Ni2P by measurement -> melting point 1112 °C
Cu3Nb2O8 (approximate) by measurement -> melting point 970 °C